Reported measurements

Cu (polycrystal, oxygen-free grade C10100) | experimental | thermal conductivity 391 W/(m K)